The bandgap is 2.3 eV in Li2In2GeSe6, against 1.8 eV in cadmium germanium diphosphide (CdGeP2).